Reported measurements

composition	superconducting temperature (lab-measured) [K]
V (bulk)	5.3
Nb3Ge	22.4
Tl0.64Pb0.2Bi0.16Sr2Ca2Cu3O9 (ceramic, 1223, zero resistance, nominal Tl:Pb:Bi ratio)	120
TaSe2 (2H)	0.14
Mo2Tc3 (Pm-3n, A15)	13.5
YBa2Cu3O6.51	47
PbMo6S8 (representative value, depends on fabrication)	15
HfV2 (Fd-3m, C15 (MgCu2 type))	9.9